Measured properties

Ru(NH3)5(N2)Cl2 (relative to Ru metal, for Ru, 4.2 K) by measurement -> isomer shift -0.62 mm/s
IF6AsF6 (129I, relative to ZnTe, for I, 90 K) by measurement -> isomer shift -4.68 mm/s
Na3Fe(CN)5(NH3)(H2O) (relative to Na2[Fe(CN)5NO]·2H2O, low-spin Fe(II), for Fe, 295 K) by measurement -> isomer shift 0.26 mm/s
K4Ru(CN)6(H2O)3 (99Ru, against Ru metal, for Ru) by measurement -> isomer shift -0.224 mm/s
Te3Cl2 (polycrystal, two-coordinate Te site, relative to Zn125mTe, for Te, 4.2 K) by measurement -> isomer shift 0.8 mm/s
Sr2FeMoO6 (polycrystal, tetragonal double perovskite, against metallic iron; third component, strongly disordered, annealed 960 C, for Fe, 10 K) by measurement -> isomer shift 0.56 mm/s
Ag (dilute Au impurity in host, extrapolated to zero Au content, relative to Au metal, for Au, 4.2 K) by measurement -> isomer shift 2.1 mm/s
Sn0.5NbSe2 (against BaSnO3, for Sn, 300 K) by measurement -> isomer shift 3.76 mm/s
Fe0.924Mn0.076 (polycrystal, bcc, relative to alpha-Fe; Fe with 1 Mn nearest neighbour, for Fe, 298 K) by measurement -> isomer shift -0.015 mm/s
Fe2.12Mg0.81O4 (powder, maghemite, relative to alpha-Fe, tetrahedral A site, for Fe, 20 K) by measurement -> isomer shift 0.424 mm/s
Pd (dilute 57Co(57Fe) impurity in host, relative to sodium nitroprusside, for Fe, 298 K) by measurement -> isomer shift 0.442 mm/s
Ti0.959Fe0.041 (powder, β, against Co-57 in stainless steel source at 900 C, for Fe, 1173 K) by measurement -> isomer shift -0.08 mm/s
Fe2F5(H2O)2 (powder, inverse weberite, Fe3+ site, relative to metallic iron at 300 K, for Fe) by measurement -> isomer shift 0.48 mm/s
RbFeBr3 (P63cm, powder, relative to iron; same for both Fe sites, for Fe, 1.54 K) by measurement -> isomer shift 1.2 mm/s
Fe3O4 (Fd-3m, magnetite, inverse spinel, relative to alpha-Fe, tetrahedral A site, for Fe, 298 K) by measurement -> isomer shift 0.27 mm/s
(Y0.70Ca0.30)Sr2Cu2.78Fe0.01(PO4)0.21O6.16 (Pmmm, polycrystal, vs metallic Fe at RT; species B, fivefold pyramidal Cu(1) site, for Fe, 298 K) by measurement -> isomer shift 0.104 mm/s